Reported measurements

formula, source, refractive index
PbTe (long-wavelength electronic limit), experimental, 5.63
"ThO2 (film, sputtered film, visible range)", experimental, 2.04
"BeAl2O4 (at 589 nm, chrysoberyl, alexandrite, trace Cr, Burma, least principal value)", experimental, 1.746
"SiO2 (amorphous, at 1550 nm, approximate value)", experimental, 1.45
"Pt(NH3)2(NO2)2BrCl (isomer with NH3 trans to NO2, greatest principal value)", experimental, 1.892
"Ba2Si3O8 (at 589 nm, orthorhombic, greatest principal value)", experimental, 1.645
Si (transparent region), experimental, 3.45
"NaCl (at 190 nm, 293 K)", experimental, 1.8534